{"formula": "NdNi2B2C (I4/mmm, 298 K)", "source": "lab-measured", "unit cell": "c = 10.1 Å"}
{"formula": "Tl2Ba2CuO6 (polycrystal, 2201, highest oxygen content, furnace cooled in sealed silica tube)", "source": "lab-measured", "unit cell": "a = 5.46 Å, b = 5.51 Å, c = 23.24 Å"}
{"formula": "Pb (Fm-3m, fcc, 293 K)", "source": "lab-measured", "unit cell": "a = 4.95 Å"}
{"formula": "SmCoC2 (monoclinic, CeCoC2 type, setting with c unique, gamma 101.4 deg)", "source": "lab-measured", "unit cell": "a = 5.14 Å"}
{"formula": "BaPb0.5NbTe2O9 (orthorhombic)", "source": "lab-measured", "unit cell": "a = 12.46 Å, b = 9.94 Å, c = 7.18 Å"}
{"formula": "GdCoAl (P63/mmc, MgZn2 type)", "source": "lab-measured", "unit cell": "a = 5.37 Å, c = 8.57 Å"}
{"formula": "Zn0.853Mn2.147O3.922 (tetragonally distorted spinel, face-centred spinel-type cell, oxygen-deficient)", "source": "lab-measured", "unit cell": "a = 8.11 Å"}
{"formula": "ZrTe3 (ZrSe3 type, variant B)", "source": "lab-measured", "unit cell": "a = 5.89 Å, b = 3.93 Å, c = 10.1 Å"}
{"formula": "TiO2 (I41/amd, anatase)", "source": "lab-measured", "unit cell": "a = 3.79 Å, c = 9.54 Å"}
{"formula": "Nb2AsC (MAX phase)", "source": "lab-measured", "unit cell": "a = 3.31 Å, c = 11.9 Å"}
{"formula": "Ca0.5Sr0.5AlSiN3 (orthorhombic)", "source": "lab-measured", "unit cell": "c = 5.11 Å"}
{"formula": "W2C (Fm-3m, β, NaCl type)", "source": "lab-measured", "unit cell": "a = 4.22 Å"}
{"formula": "YBa2Cu3O7 (orthorhombic 123 structure, oxygen content 7-δ)", "source": "lab-measured", "unit cell": "a = 3.83 Å, b = 3.88 Å, c = 11.71 Å"}
{"formula": "C0.992Zr (Fm-3m, B1)", "source": "lab-measured", "unit cell": "a = 4.68 Å"}
{"formula": "Mn(H2O)6SiF6 (J6_1 type)", "source": "lab-measured", "unit cell": "a = 9.68 Å, c = 9.77 Å"}
{"formula": "Ba(Dy0.5Nb0.5)O3 ((NH4)3FeF6 type ordered perovskite)", "source": "lab-measured", "unit cell": "a = 8.44 Å"}